Reported measurements

In the laboratory, CaHPO4(H2O)2 (C2/c) shows a density of 2.306 g/cm³.